{"formula": "Si3N4 (amorphous)", "source": "lab-measured", "linear thermal expansion coefficient [10⁻⁶/K]": 2.7}
{"formula": "Rh (273 to 573 K)", "source": "lab-measured", "linear thermal expansion coefficient [10⁻⁶/K]": 9.1}
{"formula": "SiO2 (amorphous, fused silica, 273 to 473 K)", "source": "lab-measured", "linear thermal expansion coefficient [10⁻⁶/K]": 0.571}
{"formula": "Cu (fcc, 82 to 289 K)", "source": "lab-measured", "linear thermal expansion coefficient [10⁻⁶/K]": 14.1}